Experimental results

| compound | Curie temperature [K], lab-measured |
|---|---|
| SmMnSi2 (Cmcm, TbFeSi2 type) | 464 |
| Sr2FeMoO6 (I4/m, polycrystal, tetragonal double perovskite) | 410 |